Laboratory data

Yb3Fe5O12 | lab-measured | Curie temperature 543 K
La0.7Sr0.3Mn0.9Fe0.1O3 (R-3c) | lab-measured | Curie temperature 310 K
NiMn2O4 (cation distribution parameter y = 0.93) | lab-measured | Curie temperature 116 K
TmCrO3 (Pnma, ferromagnetic ordering of Tm sublattice) | lab-measured | Curie temperature 4 K
Nd0.5Ba0.5CoO3 (Pmmm, ceramic) | lab-measured | Curie temperature 178 K
Mn3FeN | lab-measured | Curie temperature 573 K
NpAsS (P4/nmm, ZrSiS type) | lab-measured | Curie temperature 30 K
Co1.5MnSb | lab-measured | Curie temperature 600 K